Laboratory data

When SiC (ceramic, 2.5 wt% AlN additive, hot pressed 2200 C, mixed polytypes) is measured, the Knoop hardness is 19.7 GPa.
Researchers measured Si3N4 and found that its Knoop hardness is 34.2 GPa.